Experimental results

- Pt (Fm-3m, fcc, for Pt): interstitial migration energy (lab-measured) 0.063 eV